Measured properties

Al4.48Si1.52O9.76 (mullite, undoped sinter-mullite, x = 0.24, along c, 573 to 1173 K) | lab-measured | linear thermal expansion coefficient 5.8 10⁻⁶/K
Zr (Hf content below 0.01%, in the basal plane, 473 K) | lab-measured | linear thermal expansion coefficient 6.05 10⁻⁶/K
Al22.667O28N4 (nominal composition, x typically 1, 300 to 1173 K) | lab-measured | linear thermal expansion coefficient 7.8 10⁻⁶/K
NaBr | lab-measured | linear thermal expansion coefficient 43 10⁻⁶/K